Measured properties

By experiment, one obtains for Ag (at 395 nm) a refractive index of 0.16. Measurements on BeAl2O4 (at 589 nm, chrysoberyl, yellow variety, greatest principal value) yield a refractive index of 1.8. By experiment, one obtains for Pt(NH3)2(NO2)Cl (isomer with NH3 trans to NH3, least principal value) a refractive index of 1.8. Measurements on NaNO3 (R-3c, at 687 nm, calcite type, along c, 290 K) yield a refractive index of 1.3.